Experiments find that CaWO4 (scheelite, 298 K) has an elastic constant C12 of 61 GPa.
Experiments find that SnTe (cubic, 293 K) has an elastic constant C12 of 2.1 GPa.
Experiment gives Al2O3 (trigonal, adiabatic, 298 K) an elastic constant C12 of 164 GPa.
Experiments find that LiBr (Fm-3m, rocksalt) has an elastic constant C12 of 18.7 GPa.
Experiment gives Cd0.52Zn0.48Te (F-43m, zincblende) an elastic constant C12 of 38 GPa.
Experiments find that FeS2 has an elastic constant C12 of 32 GPa.
Experiments find that W (Im-3m, bcc, 298 K) has an elastic constant C12 of 204.6 GPa.
Experiment gives InAs an elastic constant C12 of 46.4 GPa.
Experiments find that UO2 (Fm-3m, fluorite, 298 K) has an elastic constant C12 of 116 GPa.
Experiments find that Ag (293 K) has an elastic constant C12 of 91.5 GPa.
Experiments find that Au (fcc, 298 K) has an elastic constant C12 of 163.1 GPa.
Experiment gives MgO (Fm-3m, rocksalt, extrapolated to athermal (static) limit) an elastic constant C12 of 94 GPa.
Experiment gives Li (Im-3m, bcc, adiabatic, 298 K) an elastic constant C12 of 11.3 GPa.
Experiments find that ZnSe (F-43m, cubic ZnS structure) has an elastic constant C12 of 48.8 GPa.
Experiment gives Be3Al2Si6O18 (beryl, 298 K) an elastic constant C12 of 128.9 GPa.
Experiments find that Ge (Fd-3m, diamond cubic, n-type, 45 ohm cm, 298 K) has an elastic constant C12 of 48.3 GPa.
Experiments find that Pb (fcc, 298 K) has an elastic constant C12 of 39.2 GPa.
Experiments find that Hf has an elastic constant C12 of 77 GPa.
Experiment gives KCl (adiabatic, 298 K) an elastic constant C12 of 7.04 GPa.
Experiment gives W (Im-3m, bcc, 298 K) an elastic constant C12 of 204 GPa.
Experiments find that C (Fd-3m, diamond) has an elastic constant C12 of 126 GPa.
Experiment gives HgS (F-43m, β (metacinnabar, sphalerite)) an elastic constant C12 of 62.2 GPa.
Experiment gives TaC an elastic constant C12 of 150 GPa.
Experiments find that C (Fd-3m, diamond, adiabatic, 298 K) has an elastic constant C12 of 125 GPa.